Values from experiment

- Mn (for T near half the Debye temperature, calorimetric): Debye temperature (measured) 420 K
- HgTe (F-43m, zinc blende): Debye temperature (measured) 142 K
- Ti0.9064Cr0.0936 (Im-3m, β (bcc), from VRH-averaged elastic constants, brine quenched, elastic): Debye temperature (measured) 334 K
- B (Debye fit near T = 0.3 theta, calorimetric): Debye temperature (measured) 1220 K
- La: Debye temperature (measured) 130 K
- VO1.998 (powder, from heat capacity at 150 K, insulating phase, calorimetric, 150 K): Debye temperature (measured) 890 K
- Cs (low-temperature limit, calorimetric): Debye temperature (measured) 38 K
- Ga (approximate value): Debye temperature (measured) 240 K
- NaCl (Fm-3m, halite, from room-temperature mean sound velocity, elastic): Debye temperature (measured) 302 K
- AgCl (room temperature fit, calorimetric, 298 K): Debye temperature (measured) 183 K
- CrB2 (corrected for antiferromagnetic magnon contribution, calorimetric): Debye temperature (measured) 690 K
- NaI (from measurements near half the Debye temperature): Debye temperature (measured) 197 K
- TlBr (Pm-3m, CsCl type, Hill average of single-crystal constants, elastic, 300 K): Debye temperature (measured) 114 K
- Cs: Debye temperature (measured) 41 K
- Zn (average over temperature range, calorimetric): Debye temperature (measured) 240 K
- Re (for T near half the Debye temperature, calorimetric): Debye temperature (measured) 300 K